Laboratory data

Task: give the experimental result for CaB3O3(OH)5(H2O)1 (P-1, meyerhofferite, X-ray density).
Answer: density 2.13 g/cm³

Task: give the experimental result for SiO2 (tridymite, orthorhombic).
Answer: density 2.28 g/cm³

Task: give the experimental result for Al2Si4O10(OH)2 (pyrophyllite).
Answer: density 2.85 g/cm³

Q: What density has been measured for XeF3SbF6 (monoclinic)?
A: 3.92 g/cm³.

Task: give the experimental result for Y2Si4N6C (P21/c).
Answer: density 4.23 g/cm³

Task: give the experimental result for BN (hexagonal).
Answer: density 2.2 g/cm³

Q: What density has been measured for Ta (true density)?
A: 16.6 g/cm³.

Task: give the experimental result for Ca2Fe2O5 (orthorhombic).
Answer: density 4.01 g/cm³

Task: give the experimental result for CaF2 (Fm-3m, fluorite, approximate, 298 K).
Answer: density 3.18 g/cm³

Q: What density has been measured for WP?
A: 12.3 g/cm³.

Q: What density has been measured for U3O8 (Cmcm, β)?
A: 8.32 g/cm³.

Task: give the experimental result for Y2GeO5.
Answer: density 4.83 g/cm³